Measured properties

- Be (273 K): thermal conductivity (lab-measured) 220 W/(m K)
- Cr (1500 K): thermal conductivity (lab-measured) 57.2 W/(m K)
- Zn (293 K): thermal conductivity (lab-measured) 113 W/(m K)
- (ZrO2)0.97(Y2O3)0.03 (ceramic, dense, approximate value, 773 K): thermal conductivity (lab-measured) 2.7 W/(m K)
- Al2O3 (sapphire, 4.2 K): thermal conductivity (lab-measured) 280 W/(m K)
- Mg (P63/mmc, hcp): thermal conductivity (lab-measured) 158 W/(m K)
- Pt (Fm-3m, fcc, 293 K): thermal conductivity (lab-measured) 69.5 W/(m K)
- BaF2 (224 K): thermal conductivity (lab-measured) 20.1 W/(m K)
- Ge (fcc, 293 K): thermal conductivity (lab-measured) 63 W/(m K)
- AlP (F-43m, sphalerite, 300 K): thermal conductivity (lab-measured) 92 W/(m K)
- Rh (673 K): thermal conductivity (lab-measured) 132.7 W/(m K)
- ThO2 (Fm-3m, fluorite, 873 K): thermal conductivity (lab-measured) 4.4 W/(m K)